Experimental results

Measurements on URhAl (P-62m, ZrNiAl type) yield a unit cell of a = 6.96 Å, c = 4.02 Å. By experiment, one obtains for BaLiF3 (Pm-3m, perovskite) a unit cell of a = 4 Å. Measurements on CuGaS2 (film, chalcopyrite, sphalerite subcell, spray-pyrolysed) yield a unit cell of a = 5.33 Å. By experiment, one obtains for V2(PO4)3 (powder, NASICON) a unit cell of a = 8.52 Å, c = 22.02 Å. By experiment, one obtains for AgVO3 (β) a unit cell of a = 18.11 Å, b = 3.58 Å, c = 8.04 Å. By experiment, one obtains for Y2PdGe6 (oS18) a unit cell of a = 4.08 Å, b = 4.02 Å, c = 21.52 Å. Measurements on Y2C3 (I-43d, Pu2C3 type) yield a unit cell of a = 8.23 Å. Measurements on YNi2B2C (I4/mmm, 300 K) yield a unit cell of a = 3.53 Å, c = 10.54 Å. Measurements on LiV2O4 (Fd-3m, spinel) yield a unit cell of a = 8.24 Å. By experiment, one obtains for Zr (Im-3m, bcc, 1123 K) a unit cell of a = 3.61 Å. Measurements on MnCa6(Be2O(OH))2(Si3O10)2 (harstigite) yield a unit cell of a = 13.9 Å, b = 13.62 Å. Measurements on As2S3 (orpiment, with 0.2% Tl) yield a unit cell of a = 11.47 Å, b = 9.57 Å, c = 4.22 Å. By experiment, one obtains for Ca0.91Ce0.17U0.26Hf0.66Ti2.01O7 (zirconolite, average EDS composition, 298 K) a unit cell of a = 12.5 Å, b = 7.4 Å, c = 11.6 Å. Measurements on Ca(UO2)2(AsO4)2(H2O)10 (I4/mmm, uranospinite) yield a unit cell of a = 7.17 Å, c = 20.61 Å. Measurements on Bi2Sr2.5Ca0.5Cu2O8 (orthorhombic) yield a unit cell of a = 5.4 Å, b = 5.41 Å, c = 30.9 Å. Measurements on Dy9.33(SiO4)6O2 (P63/m, powder, apatite) yield a unit cell of a = 9.37 Å, c = 6.78 Å.